## As2O3 (cubic, red light)
Experimental results
refractive index: 1.748

## PbZn2(AsO4)2(H2O)2 (at 589 nm, helmutwinklerite, triclinic, middle principal value)
Experimental results
refractive index: 1.8

## LiNbO3 (R3c, at 1600 nm, congruent composition, along c)
Experimental results
refractive index: 2.1351

## AgI (at 589 nm, α (iodyrite), hexagonal, along c)
Experimental results
refractive index: 2.22

## ZnS (at 400 nm, α, along c, 298 K)
Experimental results
refractive index: 2.564

## Mn7(AsO4)2(OH)8 (P21/c, at 589 nm, allactite, least principal value)
Experimental results
refractive index: 1.755

## LiNbO3 (R3c, at 4000 nm, 0.5 wt% MgO added, along c, 298 K)
Experimental results
refractive index: 2.0564

## Na2.88Ca1.12Al3.84Si8.16O24.28Cl0.72 (at 600 nm, scapolite, natural mineral, along c)
Experimental results
refractive index: 1.5429